La0.3Ce0.3Pr0.2Nd0.1Sm0.1OBiS2 (LaOBiS2 type) | experimental | superconducting temperature 3.4 K
YBa2Cu3O7 (ceramic, layered perovskite) | experimental | superconducting temperature 91 K
Nb0.197Ti0.75Ta0.053 | experimental | superconducting temperature 7.1 K
K3C60 (fcc) | experimental | superconducting temperature 19 K
FeTe0.5Se0.5 (polycrystal, onset, zero field) | experimental | superconducting temperature 15 K
BaTi2(Sb0.45Bi0.55)2O (broad transition, entropy-conservation midpoint) | experimental | superconducting temperature 0.88 K
Sr0.08WO3 | experimental | superconducting temperature 2.4 K
Hg (solid, mean isotopic mass 203.4) | experimental | superconducting temperature 4.1 K
Zr0.9013Lu0.0987P1.303Se0.556 (P4/nmm, PbFCl type, onset, composition by EDS, nominal Zr0.5Lu0.5PSe) | experimental | superconducting temperature 6.9 K
V3Sn (Pm-3n, A15) | experimental | superconducting temperature 7 K
Ta0.9Nb0.9Hf0.4Zr0.4Ti0.4 (Im-3m, bcc) | experimental | superconducting temperature 7.6 K
Nb0.63Ir0.37 | experimental | superconducting temperature 2.4 K
La1.94Sr0.06CuO4 (film, single-crystal film, Sr content approximate) | experimental | superconducting temperature 18 K
Cr0.6Ir0.4 (hexagonal close-packed) | experimental | superconducting temperature 0.4 K
LaO0.54F0.46BiS2 (zero-resistance temperature) | experimental | superconducting temperature 3.1 K
V (Im-3m, film, bcc, thin film) | experimental | superconducting temperature 6 K